Experimental results

Task: give the experimental result for Pu (Im-3m, polycrystal, bcc, 800 K).
Answer: linear thermal expansion coefficient 37 10⁻⁶/K

Q: What linear thermal expansion coefficient has been measured for KF (Fm-3m, rocksalt, 235 K)?
A: 30 10⁻⁶/K.

Task: give the experimental result for CdTe (F-43m, zincblende, 300 K).
Answer: linear thermal expansion coefficient 5.1 10⁻⁶/K

Q: What linear thermal expansion coefficient has been measured for TiO2 (P42/mnm, rutile, along c, 298 to 1873 K)?
A: 11 10⁻⁶/K.

Task: give the experimental result for Mg (273 to 373 K).
Answer: linear thermal expansion coefficient 24 10⁻⁶/K

Q: What linear thermal expansion coefficient has been measured for KH2AsO4 (KDP type, mean over the temperature range investigated, in the basal plane)?
A: 25 10⁻⁶/K.

Task: give the experimental result for Fe (bcc, 473 K).
Answer: linear thermal expansion coefficient 13 10⁻⁶/K

Q: What linear thermal expansion coefficient has been measured for Pt (100 K)?
A: 6.8 10⁻⁶/K.

Q: What linear thermal expansion coefficient has been measured for PuO2 (1200 K)?
A: 12 10⁻⁶/K.

Q: What linear thermal expansion coefficient has been measured for LaGaO3 (orthorhombic perovskite)?
A: 10 10⁻⁶/K.

Task: give the experimental result for VC0.87 (Fm-3m, B1 (NaCl)).
Answer: linear thermal expansion coefficient 7.2 10⁻⁶/K

Q: What linear thermal expansion coefficient has been measured for Cd (hexagonal, in the basal plane, 298 K)?
A: 20 10⁻⁶/K.

Q: What linear thermal expansion coefficient has been measured for V3Si (cubic, 298 K)?
A: 8.5 10⁻⁶/K.

Task: give the experimental result for La0.3Sr0.7Al0.65Ta0.35O3 (cubic).
Answer: linear thermal expansion coefficient 10 10⁻⁶/K

Q: What linear thermal expansion coefficient has been measured for LiInS2 (along a, 293 K)?
A: 9.1 10⁻⁶/K.

Q: What linear thermal expansion coefficient has been measured for BeO (ceramic, substrate ceramic)?
A: 6.1 10⁻⁶/K.